Experimental results

composition & method & heat of fusion [kJ/mol] \\
\hline
Tm & experiment & 18 \\
Bi2Te3 (R-3m, maximum-melting composition, slightly Bi-rich) & experiment & 121 \\
H2O (ice) & experiment & 6.007 \\
SiO2 (α-quartz) & experiment & 8.51 \\
Rn (at triple point) & experiment & 3.247 \\
Sc2O3 & experiment & 130.8 \\
Sb (rhombohedral) & experiment & 20 \\
Fe3O4 (magnetite) & experiment & 138.07 \\
Fe0.95O & experiment & 31.34 \\
UO2Cl2 (orthorhombic) & experiment & 44.1 \\
Cd (P63/mmc, hcp) & experiment & 6.2 \\
CsF & experiment & 21.72 \\